composition	piezoelectric coefficient d32 (experimental) [pC/N]
LiH3(SeO3)2	5.5